{"formula": "ZnS (film, doubly charged V_Zn2-, acceptor, for Zn vacancy)", "source": "lab-measured", "defect level above the valence band [eV]": 1.09}